| composition | heat capacity [cal/(mol K)], experimental |
|---|---|
| MgSiO3 (enstatite, 298 K) | 18.9 |
| Li (298 K) | 5.6 |
| Sb2Se3 (298 K) | 29.871 |
| Mo (298 K) | 5.6 |
| RbI (298 K) | 12.38 |
| SnO (298 K) | 10.6 |
| V (298.16 K) | 6 |
| Ag (298 K) | 5.7 |
| Th (α, 298 K) | 6.536 |
| NH4Cl (solid, historical value, near room temperature) | 20 |
| ZrCl3 (298 K) | 22.992 |
| V2O4 (α, 298 K) | 27.96 |
| RbF | 12.2 |
| (H3PO4)2(H2O) (298.16 K) | 60.24 |
| Pb (Cp, 293 K) | 6.35 |
| NiTe (300 K) | 12.41 |
| CuSO4(H2O) (mean over range, 275 to 373 K) | 32.6 |
| SrI2(H2O)6 (mean over temperature range, 275 to 334 K) | 84.9 |
| LiBr(H2O) (278 to 318 K) | 22.6 |
| CrCl3 (mean over range, 286 to 319 K) | 23 |
| La2S3 (approximate value, 293 K) | 28.5 |
| PbF2 (mean over 0 to 34 C, 273 to 307 K) | 17.67 |
| Ta2N (298 K) | 16.202 |
| Ce2(SO4)3 (273 to 373 K) | 66.4 |